Values from experiment

NH4IO3 (NaIO3 type, orthorhombic) | lab-measured | unit cell a = 6.41 Å, b = 6.38 Å, c = 9.25 Å
U (β (tetragonal), high-temperature phase at room temperature, 298 K) | lab-measured | unit cell a = 10.59 Å, c = 5.634 Å
ScGe2 (ZrSi2 type) | lab-measured | unit cell a = 3.868 Å, b = 14.873 Å, c = 3.793 Å
U11Hg45 (F-43m, Sm11Cd45 type) | lab-measured | unit cell a = 21.72 Å
Sn4Pt | lab-measured | unit cell a = 6.38 Å, b = 6.41 Å, c = 11.33 Å
Ca2SiO4 (α, Na2SO4(I) type, high-temperature hexagonal phase) | lab-measured | unit cell a = 5.527 Å, c = 7.311 Å
Cu9Ga4 (γ, D8(1-3), disordered, 29-35% Ga, stable 500-836 C) | lab-measured | unit cell a = 8.71 Å
GaTh (AgSr type) | lab-measured | unit cell a = 16.34 Å, b = 4.136 Å, c = 6.053 Å
Ca(H2PO4)2(H2O) (triclinic) | lab-measured | unit cell a = 5.626 Å, b = 11.889 Å, c = 6.473 Å
PdSi (MnP type) | lab-measured | unit cell a = 5.599 Å, b = 6.133 Å, c = 3.381 Å
C60 (rhombohedral polymerised C60 (Rh-C60)) | lab-measured | unit cell a = 9.19 Å, c = 24.5 Å
PdCu (Pm-3m, B2) | lab-measured | unit cell a = 2.96 Å
Tl2AgCo(NO2)6 (Fm-3, K3Co(NO2)6 type) | lab-measured | unit cell a = 10.39 Å
HgS (F-43m, β, zinc blende, 298 K) | lab-measured | unit cell a = 5.854 Å
SiO2 (C30 type) | lab-measured | unit cell a = 4.97 Å, c = 6.93 Å
GdOBr (P4/nmm, PbFCl type) | lab-measured | unit cell a = 3.895 Å, c = 8.116 Å